Researchers measured AgCrSnSe4 (experimental density) and found that its density is 5.96 g/cm³.
Researchers measured Zr (approximate value) and found that its density is 6.51 g/cm³.
When LaS is measured, the density is 5.61 g/cm³.
Researchers measured NaSc(WO4)2 and found that its density is 6.34 g/cm³.
When NaCl is measured, the density is 2.165 g/cm³.
Researchers measured K2U6O19(H2O)11 (Pnnm, compreignacite, measured specific gravity) and found that its density is 5.03 g/cm³.
When TaAl3 is measured, the density is 6.889 g/cm³.
When SiC (whiskers) is measured, the density is 3.15 g/cm³.